Values from experiment

As measured, AgI is found to have a linear thermal expansion coefficient of -2.5 10⁻⁶/K.
As measured, TiC (ceramic, mean up to this temperature) is found to have a linear thermal expansion coefficient of 9.7 10⁻⁶/K.
Pb (Fm-3m, fcc, 293 to 373 K) was studied experimentally, and its linear thermal expansion coefficient equals 29.1 10⁻⁶/K.
As measured, Ag (mean linear coefficient, 273 to 373 K) is found to have a linear thermal expansion coefficient of 19 10⁻⁶/K.
As measured, Tl (323 K) is found to have a linear thermal expansion coefficient of 31.3 10⁻⁶/K.
As measured, Cu (oxygen-free copper, 99.9%, 293 to 573 K) is found to have a linear thermal expansion coefficient of 17.7 10⁻⁶/K.
TaSi2 (mean up to 950 C, along a) was studied experimentally, and its linear thermal expansion coefficient equals 8.9 10⁻⁶/K.
ZrO2 (tetragonal, 273 to 1273 K) was studied experimentally, and its linear thermal expansion coefficient equals 10.5 10⁻⁶/K.
ZnO (along c, 300 K) was studied experimentally, and its linear thermal expansion coefficient equals 2.9 10⁻⁶/K.
Mg (in the basal plane, 600 K) was studied experimentally, and its linear thermal expansion coefficient equals 28 10⁻⁶/K.
As measured, Ni (273 to 373 K) is found to have a linear thermal expansion coefficient of 14.1 10⁻⁶/K.
Pu (Im-3m, ε, bcc, high-temperature phase, true measurement temperature unclear) was studied experimentally, and its linear thermal expansion coefficient equals 25.7 10⁻⁶/K.
As measured, Ni (373 to 473 K) is found to have a linear thermal expansion coefficient of 14.4 10⁻⁶/K.
MgCr2O4 (spinel, listed for 800 °C) was studied experimentally, and its linear thermal expansion coefficient equals 7.2 10⁻⁶/K.
TiB2 (ceramic, typical value) was studied experimentally, and its linear thermal expansion coefficient equals 5.5 10⁻⁶/K.
SiO2 (amorphous, mean from 0 °C, 273.15 to 373.15 K) was studied experimentally, and its linear thermal expansion coefficient equals 0.51 10⁻⁶/K.
As measured, Eu (273 to 373 K) is found to have a linear thermal expansion coefficient of 26 10⁻⁶/K.
Sn (500 K) was studied experimentally, and its linear thermal expansion coefficient equals 27.2 10⁻⁶/K.
Nb (Im-3m, bcc, 99.92% pure, 291 to 373 K) was studied experimentally, and its linear thermal expansion coefficient equals 7.1 10⁻⁶/K.
As measured, CaB6 (ceramic, cubic, indicative value, 298 to 1273 K) is found to have a linear thermal expansion coefficient of 6.5 10⁻⁶/K.
HfV2O7 (Pa-3, cubic, above the transition near 120 C) was studied experimentally, and its linear thermal expansion coefficient equals -7.2 10⁻⁶/K.
NaBrO3 (573 K) was studied experimentally, and its linear thermal expansion coefficient equals 52.8 10⁻⁶/K.
Ta2O5 (α, 300 K) was studied experimentally, and its linear thermal expansion coefficient equals 1.4 10⁻⁶/K.
Al0.9964Zr0.0036 (polycrystal, rapidly quenched foil, 1.2 wt% Zr, 723 K) was studied experimentally, and its linear thermal expansion coefficient equals 27.95 10⁻⁶/K.